- IrCr3N (Pm-3m, cubic antiperovskite): unit cell (measured) a = 3.843 Å